Experimental results

Q: What unit cell has been measured for Na0.8Sr0.1Zr2(PO4)3 (R-3c, ceramic)?
A: a = 8.801 Å, c = 22.835 Å.

Q: What unit cell has been measured for RaBr2?
A: a = 8.41 Å, b = 10.15 Å, c = 5.06 Å.